Measured properties

## Ga2S3 (P63mc, β, hexagonal)
Experimental results
melting point: 1398 K

## Rb
Experimental results
melting point: 313 K

## SiO2 (β-tridymite)
Experimental results
melting point: 1953 K

## Na2B4O7(H2O)10 (hydrate, dehydrates by 593 K)
Experimental results
melting point: 348 K

## TiO2 (P42/mnm, rutile, in 1 atm oxygen)
Experimental results
melting point: 2185 K

## Mg2SiO4 (orthorhombic)
Experimental results
melting point: 2185 K

## V2O5
Experimental results
melting point: 943 K

## ErCl3 (γ)
Experimental results
melting point: 1047 K

## CsNO3 (cubic)
Experimental results
melting point: 680 K

## Be (Im-3m, bcc)
Experimental results
melting point: 1556 K

## Cs (cubic)
Experimental results
melting point: 301.9 K

## TeCl4
Experimental results
melting point: 497.15 K

## LiH (fcc)
Experimental results
melting point: 960 K

## GaAs (F-43m, zinc blende, under 1 atm vapour pressure)
Experimental results
melting point: 1511 K

## NaS
Experimental results
melting point: 753 K

## TiC
Experimental results
melting point: 3430 K

## Sn (approximate)
Experimental results
melting point: 505 K

## Ir (IPTS-68 scale)
Experimental results
melting point: 2720 K

## Ru2Si3 (high-temperature modification, congruent, approximate)
Experimental results
melting point: 1983 K

## GaS
Experimental results
melting point: 1218 K

## Sr(NO3)2
Experimental results
melting point: 918 K

## TiN (Fm-3m, B1, composition about TiN0.97)
Experimental results
melting point: 3222 K

## Fe2O3 (trigonal)
Experimental results
melting point: 1838 K

## Y (cubic)
Experimental results
melting point: 1801 K

## In2Te3
Experimental results
melting point: 943 K

## H2O (ice, air-saturated water)
Experimental results
melting point: 273.15 K

## ScAg (Pm-3m, B2)
Experimental results
melting point: 1503 K

## Fe2SiO4 (metastable congruent melting)
Experimental results
melting point: 1490 K

## KBrO3
Experimental results
melting point: 707 K

## Pd0.4Ni0.6
Experimental results
melting point: 1507 K

## O2 (solid)
Experimental results
melting point: 54.32 K

## Ne (Fm-3m, fcc)
Experimental results
melting point: 24.5 K